[measured] ZnO (P63mc, film, wurtzite, analysed as indirect, 200 nm polycrystalline film, annealed at 300 C, absorption, 298 K): optical gap = 3.25 eV
[measured] B (amorphous, film, minimum gap, approximate, vacuum-deposited on fused silica, optical absorption): optical gap = 1.32 eV
[measured] Zn0.93Cd0.07O (P63mc, film, wurtzite, nominal target composition, UV-Vis transmission): optical gap = 3.17 eV
[measured] Al2O3 (bulk): optical gap = 9.5 eV
[measured] P (black phosphorus, 4-layer flake, PL peak, photoluminescence): optical gap = 0.84 eV
[measured] Si (amorphous, film, hydrogenated (a-Si:H), Tauc plot): optical gap = 1.7 eV
[measured] CuIn0.75Ga0.25Se2 (film, flash evaporated, annealed under Se at 300 C): optical gap = 1.21 eV
[measured] As (amorphous, film, sputtered film, optical absorption extrapolation, 298 K): optical gap = 1.1 eV